formula, source, unit cell
"LaZr0.5Ca0.5O3 (perovskite, cubic or pseudocubic cell)", measured, a = 4.174 Å
"KH (Fm-3m, NaCl type)", measured, a = 5.708 Å
"IrSb2 (arsenopyrite, 298 K)", measured, c = 6.68 Å
Tl2Ba2Ca3Cu4O12, measured, "a = 3.87 Å, c = 42 Å"
AlN (wurtzite), measured, "a = 3.112 Å, c = 4.982 Å"
"LuFe11Ti (I4/mmm, ThMn12 type)", measured, "a = 8.46 Å, c = 4.77 Å"
"Be3N2 (β, hexagonal)", measured, "a = 2.841 Å, c = 9.693 Å"
NaBF4 (ferruccite), measured, "a = 6.837 Å, b = 6.262 Å, c = 6.792 Å"
"Al2O3 (powder, κ)", measured, "a = 4.834 Å, b = 8.31 Å, c = 8.935 Å"
"Lu2Ge3 (P6/mmm, AlB2 type)", measured, "a = 3.83 Å, c = 4.05 Å"
"AlAsO4 (trigonal, 773 K)", measured, "a = 5.067 Å, c = 11.258 Å"
V2O3 (monoclinic), measured, "a = 7.255 Å, b = 5.002 Å, c = 5.548 Å"
"Na6H(PO4)2F(H2O)17 (Fd-3c, natrophosphate)", measured, a = 27.79 Å
"FeAl2O4 (Fd-3m, hercynite (spinel))", measured, a = 8.135 Å
"Ca9.8Ag0.2(PO4)6(OH)1.8 (P63/m, apatite)", measured, "a = 9.432 Å, c = 6.884 Å"
"Co(NH3)5(NCS)(NO3)2 (Fm-3m, cubic)", measured, a = 10.687 Å
Na0.997Li0.003V2O5, measured, "a = 11.312 Å, b = 3.611 Å, c = 4.801 Å"
"MnBi (P63/mmc, film, NiAs type, low temperature phase, c-axis oriented, annealed at 550 C)", measured, "a = 4.29 Å, c = 6.07 Å"
"Bi2Sr2CuO6 (orthorhombic, unspecified oxygen excess)", measured, "a = 5.361 Å, b = 5.37 Å, c = 24.369 Å"
CaSi2O5(H2O)2 (nekoite), measured, "a = 7.6 Å, b = 7.32 Å, c = 9.86 Å"
Cr2O3 (R-3c), measured, "a = 4.951 Å, c = 13.566 Å"
Ag2S (monoclinic), measured, "a = 4.2 Å, b = 6.93 Å, c = 9.5 Å"
LiY(PO3)4 (298 K), measured, "a = 16.236 Å, b = 7.018 Å, c = 9.548 Å"
"In0.1035Sn0.8965 (γ, simple hexagonal)", measured, "a = 3.221 Å, c = 3 Å"
TiS3 (ZrSe3 type), measured, c = 8.714 Å
Sb2Se3, measured, c = 11.54 Å
Fe2.9GeTe2 (hexagonal), measured, "a = 3.963 Å, c = 16.386 Å"
NbC (fcc), measured, a = 4.461 Å
"Sr4La6(SiO4)6(OH)2 (P63/m, apatite)", measured, "a = 9.71 Å, c = 7.23 Å"
"Mg6MnO8 (ordered defect rock salt, cubic)", measured, a = 8.381 Å
"BeCo (Pm-3m, CsCl type)", measured, a = 2.606 Å
ThP7, measured, "a = 10.218 Å, b = 10.401 Å, c = 5.671 Å"